Experimental results

Rh (fcc, 293 K) was studied experimentally, and its resistivity equals 4.511 μΩ cm.
Os (1000 K) was studied experimentally, and its resistivity equals 37.5 μΩ cm.
As measured, TiN (film, lowest reported, depends on deposition) is found to have a resistivity of 20 μΩ cm.
As measured, Cu0.7Zn0.3 (brass, nominal 70%Cu-30%Zn, 293 K) is found to have a resistivity of 6.2 μΩ cm.